Measured properties

Al (heat of sublimation) | measured | cohesive energy 3.33 eV per atom
Ne (solid, 0 K) | measured | cohesive energy 0.02 eV per atom
FeS2 (pyrite) | measured | cohesive energy 3.92 eV per atom
C (Fd-3m, diamond) | measured | cohesive energy 7.36 eV per atom